La0.5Ca0.45K0.05MnO3 (Pnma, powder, orthorhombic perovskite, Pbnm) by measurement -> Curie temperature 240 K
Y2Fe17H2.7 by measurement -> Curie temperature 475 K
MnCo2Ge (Heusler, cF16) by measurement -> Curie temperature 905 K
CoCr2O4 (spinel) by measurement -> Curie temperature 96 K
Dy (α′, on warming) by measurement -> Curie temperature 92 K
Fe5PB2 by measurement -> Curie temperature 628 K
La0.75Ag0.25MnO3 by measurement -> Curie temperature 290 K
Yb2V2O7 (Fd-3m, pyrochlore) by measurement -> Curie temperature 73 K
BaZn0.5Ir0.5Fe11O19 by measurement -> Curie temperature 563 K
HoAl2 (polycrystal, Laves phase, zero field) by measurement -> Curie temperature 28 K
Y3Fe5O12 (Ia-3d, garnet) by measurement -> Curie temperature 559 K
La0.8Sr0.2MnO3 (perovskite) by measurement -> Curie temperature 325 K
NiSiF6(H2O)6 by measurement -> Curie temperature 0.14 K
Gd0.7Th0.3Al2 by measurement -> Curie temperature 50 K
Mn3ZnC (cubic) by measurement -> Curie temperature 380 K
NiFeCrO4 (spinel, sample very weakly magnetic at room temperature) by measurement -> Curie temperature 598 K